Values from experiment

Experiments find that GaN (wurtzite) has an elastic constant C12 of 145 GPa.

Experiment gives Rb (78 K) an elastic constant C12 of 2.73 GPa.

Experiments find that MgO (periclase, 298 K) has an elastic constant C12 of 93 GPa.

Experiments find that ZnO (zincite) has an elastic constant C12 of 117.7 GPa.

Experiments find that ZnS (P63mc, wurtzite) has an elastic constant C12 of 60.1 GPa.

Experiments find that Na0.44Ca0.56Al1.56Si2.44O8 (plagioclase, twinned natural crystal, treated as monoclinic) has an elastic constant C12 of 52.1 GPa.

Experiments find that MgO has an elastic constant C12 of 94.2 GPa.

Experiments find that Mg3Al2Si3O12 (pyrope, garnet, 298 K) has an elastic constant C12 of 111.1 GPa.

Experiments find that FeO (cubic, zero-pressure intercept of linear fit below 4.7 GPa) has an elastic constant C12 of 121 GPa.

Experiments find that Mg2SiO4 (forsterite (olivine), 298 K) has an elastic constant C12 of 69 GPa.

Experiment gives Th (80 K) an elastic constant C12 of 48.2 GPa.

Experiments find that Mn2SiO4 (400 K) has an elastic constant C12 of 85.5 GPa.

Experiment gives SiC (P63mc, 6H, 70 to 300 K) an elastic constant C12 of 92 GPa.

Experiments find that ZrB2 (P6/mmm, hexagonal) has an elastic constant C12 of 57 GPa.

Experiment gives Mg2SiO4 (wadsleyite, adiabatic, 298 K) an elastic constant C12 of 75 GPa.

Experiments find that Pb(Mg0.2333Nb0.4667Ti0.3)O3 (pseudo-tetragonal (4mm), poled along [001]) has an elastic constant C12 of 103 GPa.